For SiZr3, the band gap is zero. Mn15Si26's band gap is 0.7 eV.